Q: What ordered moment has been measured for Sr2Fe0.95V0.05MoO6 (I4/m, powder, tetragonal double perovskite, Fe site with antisite Mo, moments refined along [110], for Fe, 300 K)?
A: 1.8 μB.

Task: give the experimental result for NiO (for Ni).
Answer: ordered moment 1.9 μB

Task: give the experimental result for Cr (amplitude of incommensurate spin-density wave, for Cr).
Answer: ordered moment 0.59 μB

Q: What ordered moment has been measured for Fe1.67Ge (partially filled B8_2 type, Fe_II site, for Fe, 0 K)?
A: 1.9 μB.

Task: give the experimental result for Tb0.75Y0.25Co3B2 (for Tb, 10 K).
Answer: ordered moment 3 μB

Task: give the experimental result for Nb2Co4O9 (approximate, for Co).
Answer: ordered moment 3 μB

Task: give the experimental result for NdCo2.5Fe1.5B (2c site, for Co, 2 K).
Answer: ordered moment 1.5 μB

Task: give the experimental result for Cr (Im-3m, bcc, maximum amplitude of the moment wave, for Cr, 0 K).
Answer: ordered moment 0.59 μB

Q: What ordered moment has been measured for Sr2Fe0.9V0.1MoO6 (I4/m, powder, tetragonal double perovskite, Fe site with antisite Mo, moments along [110], Mo-site moment fixed at zero, for Fe, 300 K)?
A: 0.5 μB.

Q: What ordered moment has been measured for CuCr2Te4 (Fd-3m, spinel, B site, for Cr, 298 K)?
A: 2 μB.

Q: What ordered moment has been measured for ErRh1.1Sn3.6 (well below 0.46 K, no long-range order seen by neutrons, for Er)?
A: 7.5 μB.

Task: give the experimental result for Y2Fe14B (8j1 site, for Fe, 4.2 K).
Answer: ordered moment 2.4 μB

Q: What ordered moment has been measured for TbSb (Fm-3m, for Tb, 0 K)?
A: 8.2 μB.

Task: give the experimental result for YCo4B (2c site, for Co, 2 K).
Answer: ordered moment 1.6 μB

Task: give the experimental result for FeSn2 (I4/mcm, C16 (CuAl2 type), for Fe, 5 K).
Answer: ordered moment 1.6 μB

Q: What ordered moment has been measured for Y(Mn0.9Fe0.1)12 (I4/mmm, 8j site, average over Mn and Fe, for Mn/Fe, 78 K)?
A: 0.89 μB.

Q: What ordered moment has been measured for TbMo6S8 (Chevrel, z-component, low-temperature saturated, for Tb)?
A: 8.3 μB.

Q: What ordered moment has been measured for URu2Si2 (approximate; sample-average moment, for U)?
A: 0.03 μB.

Task: give the experimental result for KCrS2 (powder, for Cr).
Answer: ordered moment 3 μB

Q: What ordered moment has been measured for PbCrO3 (perovskite, for Cr)?
A: 1.9 μB.

Task: give the experimental result for ErBa2Cu3O6.87 (powder, for Er, along b).
Answer: ordered moment 4.4 μB

Task: give the experimental result for ErMnO3 (P63cm, hexagonal, for Mn, 4.2 K).
Answer: ordered moment 3.5 μB

Q: What ordered moment has been measured for UN (Fm-3m, rock-salt, for U)?
A: 0.75 μB.

Task: give the experimental result for ErAl2 (Fd-3m, C15, for Er).
Answer: ordered moment 8.3 μB

Q: What ordered moment has been measured for Mn3ZnN (first of two Mn sublattices, for Mn, 4.2 K)?
A: 0.61 μB.

Q: What ordered moment has been measured for CoPt3 (Pm-3m, L1_2 ordered, bulk, chemically ordered, for Pt)?
A: 0.26 μB.

Q: What ordered moment has been measured for Mn (I-43m, α, site I, for Mn, 4.4 K)?
A: 1.9 μB.

Task: give the experimental result for Fe3Al (ordered superlattice, FeI site, 4 Fe and 4 Al neighbours, for Fe).
Answer: ordered moment 1.5 μB

Task: give the experimental result for UGeSe (for U, along c, 4 K).
Answer: ordered moment 0.26 μB

Task: give the experimental result for TmS (for Tm).
Answer: ordered moment 4 μB

Q: What ordered moment has been measured for Ni2MnGa (powder, for Mn, 220 K)?
A: 3 μB.

Task: give the experimental result for TmNi2B2C (incommensurate modulated structure, for Tm, along c, 1.2 K).
Answer: ordered moment 3.7 μB